Experimental results

## PrB6 (cubic)
Experimental results
magnetic order: antiferromagnetic

## FeTiO3 (rhombohedral, corundum-related)
Experimental results
magnetic order: antiferromagnetic

## LaMnAsO (P4/nmm, ZrCuSiAs type, G-type)
Experimental results
magnetic order: antiferromagnetic

## CaCo2P2 (I4/mmm, ThCr2Si2 type, collapsed structure)
Experimental results
magnetic order: antiferromagnetic

## MnNiSb
Experimental results
magnetic order: ferromagnetic

## CrTe2 (monolayer, on bilayer graphene)
Experimental results
magnetic order: ferromagnetic

## CsFeF4 (powder, β, 4.2 K)
Experimental results
magnetic order: antiferromagnetic

## UNP
Experimental results
magnetic order: antiferromagnetic

## HoRh2Si2 (zero-field ground state)
Experimental results
magnetic order: antiferromagnetic

## Ca1.91Sr0.09RuO4 (Pbca, S-Pbca)
Experimental results
magnetic order: antiferromagnetic

## HoVO4 (I41/amd, zircon, ordering of hyperfine-enhanced Ho nuclear spins)
Experimental results
magnetic order: antiferromagnetic

## Fe7S8 (monoclinic)
Experimental results
magnetic order: ferrimagnetic